Values from experiment

compound & method & thermal conductivity [W/(m K)] \\
\hline
MnFeP0.45As0.55 (298 K) & experiment & 2.5 \\
Al2O3 (R-3c, ceramic, α, sintered, 99.9% pure, 298 K) & experiment & 30 \\
Al2O3 (ceramic, α, 99.5% Al2O3 ceramic, density 3.90 g/cm3, 293 K) & experiment & 29.2 \\
Pb0.5In0.5 (approximate, composition converted from wt%, 273 K) & experiment & 20.2 \\